Ta (273 to 1073 K) | experimental | volume thermal expansion coefficient 20.3 10⁻⁶/K
Mg2Al4Si5O18 (cordierite, 298 to 873 K) | experimental | volume thermal expansion coefficient 2.6 10⁻⁶/K
Mg2SiO4 (α (olivine), 300 K) | experimental | volume thermal expansion coefficient 26.11 10⁻⁶/K
Y (three times linear coefficient) | experimental | volume thermal expansion coefficient 32 10⁻⁶/K
K0.666Na0.328Ca0.006Al1.006Si2.994O8 (orthoclase, 300 K) | experimental | volume thermal expansion coefficient 9.7 10⁻⁶/K
MgAl2O4 (Fd-3m, spinel, at about the Debye temperature) | experimental | volume thermal expansion coefficient 21 10⁻⁶/K
Al3.92Cr0.50Si1.58O9.79 (Pbam, mullite, about 10 wt% Cr2O3, 573 to 1273 K) | experimental | volume thermal expansion coefficient 14.9 10⁻⁶/K
C60 (fcc) | experimental | volume thermal expansion coefficient 62 10⁻⁶/K
Mg0.88Fe0.12SiO3 (perovskite, 800 K) | experimental | volume thermal expansion coefficient 27 10⁻⁶/K
FeTiO3 (R-3, ilmenite, 300 K) | experimental | volume thermal expansion coefficient 27.9 10⁻⁶/K
RhSb3 (300 K) | experimental | volume thermal expansion coefficient 23 10⁻⁶/K
PbS (galena, 293 to 673 K) | experimental | volume thermal expansion coefficient 63.3 10⁻⁶/K